{"formula": "CaSiO3(H2O) (tobermorite)", "source": "experimental", "unit cell": "a = 11.3 Å, b = 22.6 Å, c = 7.33 Å"}
{"formula": "Mo6S3Br6 (297 K)", "source": "experimental", "unit cell": "a = 17.267 Å, b = 6.582 Å, c = 11.899 Å"}
{"formula": "Fe1.36Mg0.64SiO4 (olivine)", "source": "experimental", "unit cell": "a = 4.79 Å, b = 10.33 Å, c = 6.06 Å"}
{"formula": "MgAl2O4 (Fd-3m, spinel, flux-grown, slowly cooled, 293 K)", "source": "experimental", "unit cell": "a = 8.081 Å"}
{"formula": "Al3.832Fe0.458Ti0.200Si1.509O9.755 (mullite, mullite phase in sintered ceramic)", "source": "experimental", "unit cell": "a = 7.56 Å, b = 7.702 Å, c = 2.891 Å"}
{"formula": "Sn10Sb2FeSe19 (triclinic misfit layer structure, pseudo-tetragonal layer subcell of incommensurate structure)", "source": "experimental", "unit cell": "a = 5.969 Å, b = 6.004 Å, c = 12.238 Å"}
{"formula": "Ca(H2PO4)2(H2O)1 (triclinic)", "source": "experimental", "unit cell": "a = 6.25 Å, b = 11.892 Å"}
{"formula": "Sr (Fm-3m, ccp, 298 K)", "source": "experimental", "unit cell": "a = 6.084 Å"}
{"formula": "Mg(OH)2 (brucite)", "source": "experimental", "unit cell": "a = 3.131 Å, c = 4.76 Å"}
{"formula": "UFeAl (hexagonal)", "source": "experimental", "unit cell": "a = 6.672 Å, c = 3.981 Å"}
{"formula": "Si (P63/mmc, δ-Si, α-La type, metastable, decompressed from β-Si)", "source": "experimental", "unit cell": "a = 3.8 Å, c = 6.28 Å"}
{"formula": "Al10V (Fd-3m, cubic)", "source": "experimental", "unit cell": "a = 14.492 Å"}